Reported measurements

Measurements on C (amorphous, film, ta-C, tetrahedral amorphous carbon, sp3 fraction above 80%) yield a density of 3.3 g/cm³.